Measured properties

Experiments find that Si (approximate) has a hole mobility of 480 cm²/(V s).